Measured properties

composition	band gap (measured) [eV]
GaSe (P63/mmc, hexagonal)	2.04
CdSe	1.86